Reported measurements

Task: give the experimental result for TbRh2Ge2 (I4/mmm, CeAl2Ga2 type).
Answer: unit cell a = 4.118 Å, c = 10.28 Å

Task: give the experimental result for FeSe2 (Pa-3, pyrite, synthesised at 65 kbar, up to 0.05 Se deficiency per formula unit).
Answer: unit cell a = 5.786 Å

Q: What unit cell has been measured for AuHo (Pm-3m, CsCl type, 298 K)?
A: a = 3.541 Å.

Q: What unit cell has been measured for TbRuB2 (orthorhombic LuRuB2 type)?
A: a = 5.897 Å, b = 5.311 Å, c = 6.367 Å.

Q: What unit cell has been measured for LuFeZn5O8 (R-3m, (1,5)-type)?
A: a = 3.327 Å, c = 56.35 Å.

Task: give the experimental result for PbZrF6.
Answer: unit cell a = 7.549 Å, b = 11.123 Å, c = 5.31 Å

Q: What unit cell has been measured for Nb0.9Cr0.1 (Nb-side solubility limit)?
A: a = 3.248 Å.

Task: give the experimental result for NbC0.97 (fcc).
Answer: unit cell a = 4.469 Å